[experimental] BiF3 (298 K): formation enthalpy = -216 kcal/mol